- Mn2N (ξ, Mo2C type): magnetic order (experimental) antiferromagnetic
- BiFeO3 (R3c, rhombohedral perovskite, G-type with 62 nm cycloidal modulation): magnetic order (experimental) antiferromagnetic
- CrOCl (Pmmn, bulk): magnetic order (experimental) antiferromagnetic
- Ba3NbFe3Si2O14 (P321, 120° helical spin arrangement): magnetic order (experimental) antiferromagnetic
- Y2Co17 (R-3m, Th2Zn17 type): magnetic order (experimental) ferromagnetic
- CaCu3Ti4O12 (A-site-ordered perovskite): magnetic order (experimental) antiferromagnetic
- LaMnO3 (perovskite, A-type, ferromagnetic planes stacked antiferromagnetically): magnetic order (experimental) antiferromagnetic
- Pr0.6Ca0.4MnO3 (CE-type, canted below about 40 K): magnetic order (experimental) antiferromagnetic
- BaMnF4: magnetic order (experimental) antiferromagnetic
- Fe5C2 (C2/c, powder, Hägg carbide, monoclinic): magnetic order (experimental) ferromagnetic
- UPd2Al3 (large moment, coexists with superconductivity): magnetic order (experimental) antiferromagnetic
- Mn (I-43m, α, noncollinear, four Mn sites): magnetic order (experimental) antiferromagnetic
- Fe3F8(H2O)2 (canted at low temperature, weak parasitic ferromagnetism): magnetic order (experimental) antiferromagnetic
- YCo5 (hexagonal, 298 K): magnetic order (experimental) ferromagnetic
- TbMnO3 (Pnma, orthorhombic): magnetic order (experimental) antiferromagnetic
- La2CuO4 (orthorhombic, canted spins, weak ferromagnetism hidden at zero field): magnetic order (experimental) antiferromagnetic
- Sr3Ir2O7 (Ccce): magnetic order (experimental) antiferromagnetic
- MnCr2O4 (Fd-3m, normal spinel, ferrimagnetic spiral below 18 K): magnetic order (experimental) ferrimagnetic
- MnAs: magnetic order (experimental) ferromagnetic
- MnPd (P4/mmm, tetragonal): magnetic order (experimental) antiferromagnetic
- Ca3FeRhO6 (antiferromagnetic in-chain Fe-Rh coupling): magnetic order (experimental) antiferromagnetic
- Y3CoNi12B2: magnetic order (experimental) ferromagnetic
- CeTl (CsCl type): magnetic order (experimental) antiferromagnetic
- CsCoBr3: magnetic order (experimental) antiferromagnetic